Measured properties

Ag (fcc, derived from recommended density, 1230 K) | experimental | unit cell a = 4.18 Å